Measured properties

By experiment, one obtains for Pb (Fm-3m, fcc) a superconducting temperature of 7.2 K.

By experiment, one obtains for GdBa2Cu3O7 (ceramic, orthorhombic YBa2Cu3O7-x type, oxygen content 7-x, x not stated; nominal composition) a superconducting temperature of 87 K.

Measurements on Nb0.36Ti0.64 (cubic) yield a superconducting temperature of 9.3 K.

Measurements on PdH yield a superconducting temperature of 8 K.

Measurements on Bi2Sr2CaCu2O8 (tetragonal Bi-2212, optimum oxygen content) yield a superconducting temperature of 92 K.

By experiment, one obtains for Mo0.6Re0.4 (bcc) a superconducting temperature of 13 K.

By experiment, one obtains for SmFeAsO0.8F0.2 a superconducting temperature of 55 K.

Measurements on HgBa2Ca2Cu3O8 (Hg-1223, maximum observed, ambient pressure) yield a superconducting temperature of 133 K.

By experiment, one obtains for Ba0.6K0.4BiO3 (cubic perovskite, approximate value) a superconducting temperature of 30 K.

By experiment, one obtains for NbTe2 a superconducting temperature of 0.6 K.

By experiment, one obtains for In0.95Pb0.05 (alloy) a superconducting temperature of 3.7 K.

Measurements on YBa2Cu3O7 (oxygen-deficient, O7-delta) yield a superconducting temperature of 90 K.

Measurements on Nb3Bi (Pm-3n, A15) yield a superconducting temperature of 3 K.

By experiment, one obtains for PdSbSe (pyrite type) a superconducting temperature of 1 K.

By experiment, one obtains for YBa2Cu3O7 (film, onset of diamagnetism, films contain minor secondary phases) a superconducting temperature of 90 K.

Measurements on Tl2Ba2Ca2Cu3O10 (ceramic, 2223, tetragonal, diamagnetic onset; annealed 150 h at 750 C in sealed evacuated quartz; nominal Tl1.7Ba2Ca2.3Cu3Oz) yield a superconducting temperature of 128 K.